Values from experiment

By experiment, one obtains for FeSb2 (marcasite) a unit cell of a = 5.82 Å, b = 6.52 Å, c = 3.19 Å.

By experiment, one obtains for Si (Fd-3m, diamond, 298 K) a unit cell of a = 5.43 Å.

By experiment, one obtains for Ca2Sn (PbCl2 type) a unit cell of a = 9.56 Å, b = 7.97 Å, c = 5.04 Å.

By experiment, one obtains for PbSeO3 (molybdomenite) a unit cell of a = 4.55 Å, b = 5.53 Å, c = 6.63 Å.

By experiment, one obtains for NpO2(IO3)2(H2O) (orthorhombic Pna2_1) a unit cell of a = 7.31 Å, b = 11.63 Å, c = 9.45 Å.

By experiment, one obtains for CsScCl3 (P63/mmc, 2H hexagonal perovskite (CsNiCl3 type)) a unit cell of a = 7.35 Å, c = 6.04 Å.

By experiment, one obtains for Ti (bcc, high-temperature phase, above 880 C) a unit cell of a = 3.32 Å.

Measurements on MnV2O4 (Fd-3m, cubic spinel, 298 K) yield a unit cell of a = 8.52 Å.